ZrNi2Al has no gap: it is a metal. What is the gap of ZrSi? It has none, as it is a metal.